{"formula": "Co2SiO4 (Pnma, olivine, to modified spinel (beta), 1273 K)", "source": "experimental", "transition pressure [kbar]": 69}
{"formula": "HgI2 (red, to yellow high-pressure phase, 298 K)", "source": "experimental", "transition pressure [kbar]": 13}